Experiment gives P4S10 (298 K) a heat capacity of 280.77 J/(mol K).
Experiment gives NaCl (cubic) a heat capacity of 49.8 J/(mol K).